Measured properties

Cu2OSeO3 (P213, onset of long-period helical order) | experimental | Néel temperature 58 K
EuFe0.5V0.5O3 | experimental | Néel temperature 304 K
CsCuCl3 (P6122, incommensurate 120-degree spin helix) | experimental | Néel temperature 10.65 K
Cr2O3 (R-3c, α-alumina structure) | experimental | Néel temperature 311 K